Measured properties

In the laboratory, GaAs (film, 1e+13 carriers per cm³, n-type, unintentionally doped epilayer, 300 K) shows an electron mobility of 9000 cm²/(V s).

According to lab measurements, InAs has an electron mobility of 35000 cm²/(V s).

In the laboratory, Si (approximate, prefactor of T^-3/2 law at 300 K, drift, 300 K) shows an electron mobility of 1300 cm²/(V s).

According to lab measurements, GaP0.34As0.66 (epitaxial, n-type, Se or Te doped, 300 K) has an electron mobility of 400 cm²/(V s).

According to lab measurements, SiC (P63mc, 2e+17 carriers per cm³, 4H, n-type, carriers given as donor density, low field, in the basal plane, drift, 298 K) has an electron mobility of 450 cm²/(V s).

In the laboratory, InAs (purest material, drift, 300 K) shows an electron mobility of 33000 cm²/(V s).

In the laboratory, GaP (1e+15 carriers per cm³, n-type, not intentionally doped, best samples, nitrogen present, Hall, 300 K) shows an electron mobility of 200 cm²/(V s).

In the laboratory, Mg2Sn (Fm-3m, fluorite, highest measured value) shows an electron mobility of 318 cm²/(V s).

According to lab measurements, GaSb (typical value, depends on purity, 298 K) has an electron mobility of 4000 cm²/(V s).

In the laboratory, Ga2O3 (C2/m, film, β, Si-doped, LPCVD on 0° c-sapphire, rotated in-plane domains, Hall, 298 K) shows an electron mobility of 12.26 cm²/(V s).

According to lab measurements, PbS (high purity, lattice-scattering limited, 300 K) has an electron mobility of 575 cm²/(V s).

According to lab measurements, Ge (2e+17 carriers per cm³, n-type, carriers given as doping level, 298 K) has an electron mobility of 2750 cm²/(V s).

According to lab measurements, Ga2O3 (C2/m, 2e+18 carriers per cm³, β, approximate, n-type, grown in reducing atmosphere, Hall) has an electron mobility of 100 cm²/(V s).

According to lab measurements, InP (F-43m, film, sphalerite, undoped n-type epitaxial on GaAs:Cr, highest value, 77 K) has an electron mobility of 10500 cm²/(V s).

In the laboratory, Bi2Se3 (2.1e+19 carriers per cm³, tetradymite-type, n-type, in the basal plane, Hall, 300 K) shows an electron mobility of 809 cm²/(V s).

In the laboratory, GaAs (donor doping 1e17 cm-3, 300 K) shows an electron mobility of 5000 cm²/(V s).